- RbH2AsO4 (at 694.3 nm, d36): second-harmonic coefficient (measured) 0.39 pm/V
- InP (at 1058 nm, d14): second-harmonic coefficient (measured) 136 pm/V
- Ba2NaNb5O15 (at 1064 nm, d32): second-harmonic coefficient (measured) -12.8 pm/V
- ZnTe (at 1058 nm, cubic, d14): second-harmonic coefficient (measured) 94.6 pm/V
- NaClO3 (at 694.3 nm, d14): second-harmonic coefficient (measured) 0.43 pm/V
- RbBe2BO3F2 (R32, d11, relative to d36(KDP) = 0.39 pm/V): second-harmonic coefficient (measured) 0.45 pm/V
- AgGa0.6In0.4Se2 (chalcopyrite, d36, approximate, fundamental 9-10 um): second-harmonic coefficient (measured) 40 pm/V
- LiNbO3 (at 1064 nm, d31, congruent composition): second-harmonic coefficient (measured) 4.4 pm/V
- K2La(NO3)5(H2O)2 (d31): second-harmonic coefficient (measured) 1.13 pm/V
- PbNb4O11 (at 1064.2 nm, d24, relative to quartz d11): second-harmonic coefficient (measured) -5.42 pm/V
- RbTiOPO4 (at 1064 nm, d33, absolute value): second-harmonic coefficient (measured) 17.1 pm/V
- LiNbO3 (at 1064 nm, trigonal, d33, congruent): second-harmonic coefficient (measured) 27.2 pm/V